Task: give the experimental result for Co (mean over 0-100 C, 273 to 373 K).
Answer: heat capacity 25.9 J/(mol K)

Task: give the experimental result for Sn (approximate value, 294 K).
Answer: heat capacity 27.3 J/(mol K)

Task: give the experimental result for PbO (litharge, natural mineral, 293 K).
Answer: heat capacity 46.8 J/(mol K)

Q: What heat capacity has been measured for FeCl3 (molysite, 298 K)?
A: 96.67 J/(mol K).

Task: give the experimental result for Ba(OH)2 (298 K).
Answer: heat capacity 97.9 J/(mol K)

Q: What heat capacity has been measured for SiC (high-purity semi-insulating, 300 K)?
A: 28.6 J/(mol K).

Task: give the experimental result for Pu (monoclinic, 293 K).
Answer: heat capacity 33.9 J/(mol K)

Task: give the experimental result for Ag2Se (298 K).
Answer: heat capacity 81.8 J/(mol K)